Reported measurements

[measured] MgAl2O4 (at 370 nm, spinel, natural mineral, mean of measurements): reflectance = 7.3 %